Measured properties

Measurements on Fe (Fm-3m, γ (fcc), for C) yield an activation energy of diffusion of 1.4961 eV.
By experiment, one obtains for InAs (for Cd) an activation energy of diffusion of 1.15 eV.
By experiment, one obtains for CaF2 (Fm-3m, fluorite type, for Ca, 1073 to 1473 K) an activation energy of diffusion of 3.76 eV.
Measurements on As2Se3 (amorphous, for Au, 403 to 445 K) yield an activation energy of diffusion of 1.74 eV.
By experiment, one obtains for W (for Th) an activation energy of diffusion of 5.3 eV.
By experiment, one obtains for Ca0.95Na0.05Al1.95Si2.05O8 (plagioclase, for Mg, along c) an activation energy of diffusion of 2.8813 eV.
By experiment, one obtains for Sn (tetragonal, for Ni, along a) an activation energy of diffusion of 0.56 eV.
By experiment, one obtains for HgS (synthetic sulfide, from exchange kinetics with fluid sulfur phase, for S) an activation energy of diffusion of 2.8 eV.
Measurements on ZnSe (for Cu, 673 to 1073 K) yield an activation energy of diffusion of 0.66 eV.
Measurements on AgBr (for Ag, 473 to 623 K) yield an activation energy of diffusion of 0.71551 eV.
Measurements on SiO2 (amorphous, film, B2O3 vapor source, Ar ambient, for B) yield an activation energy of diffusion of 3.39 eV.
Measurements on AgCl (single vacancy component, for Cl, 580 to 706 K) yield an activation energy of diffusion of 1.57 eV.
Measurements on Si (amorphous, film, hydrogenated amorphous silicon (a-Si:H), approximate value, for H) yield an activation energy of diffusion of 1.5 eV.
Measurements on CdTe (Cd saturation, for Ga) yield an activation energy of diffusion of 1.78 eV.
By experiment, one obtains for Zr (β, for C, 1173 to 1573 K) an activation energy of diffusion of 1.1578 eV.
By experiment, one obtains for Si (fast component, for Pm, 1003 to 1543 K) an activation energy of diffusion of 0.13 eV.
By experiment, one obtains for La0.6Ca0.4Fe0.8Co0.2O3 (ceramic, for O, 885 to 1073 K) an activation energy of diffusion of 0.64 eV.
By experiment, one obtains for Au (at 0.75-0.99 of melting point, for Ag) an activation energy of diffusion of 1.75 eV.
By experiment, one obtains for Si (for Tl, 1373 to 1623 K) an activation energy of diffusion of 3.9 eV.
Measurements on NaCl (for Na) yield an activation energy of diffusion of 1.7 eV.
By experiment, one obtains for Si (intrinsic, inert ambient, for As, 1223 to 1423 K) an activation energy of diffusion of 4.11 eV.
Measurements on Si (interstitial oxygen; same value for 300-400 C, for O, 973 to 1473 K) yield an activation energy of diffusion of 2.53 eV.
Measurements on Au (fcc, self-diffusion, for Au) yield an activation energy of diffusion of 1.8 eV.
By experiment, one obtains for PdCu (Pm-3m, CsCl type, low hydrogen concentration, for H) an activation energy of diffusion of 0.035 eV.
By experiment, one obtains for PbSe (1e+18 carriers per cm³, for Se) an activation energy of diffusion of 1.2 eV.
By experiment, one obtains for SiO2 (amorphous, interstitial molecular oxygen, for O2) an activation energy of diffusion of 1.1599 eV.
By experiment, one obtains for Si (apparent activation energy, for Al) an activation energy of diffusion of 3.36 eV.
Measurements on Au (bulk self-diffusion, from surface step fluctuations, for Au) yield an activation energy of diffusion of 1.95 eV.
Measurements on Mg (hexagonal, for Mg) yield an activation energy of diffusion of 1.4 eV.
Measurements on Si (interstitial oxygen; from diffusion, internal friction and stress relaxation, for O) yield an activation energy of diffusion of 2.561 eV.
By experiment, one obtains for Fe (fcc, for Fe) an activation energy of diffusion of 2.8924 eV.
Measurements on Zr0.85Ca0.15O1.85 (low-temperature regime, self-diffusion, approximate, for O) yield an activation energy of diffusion of 1.5 eV.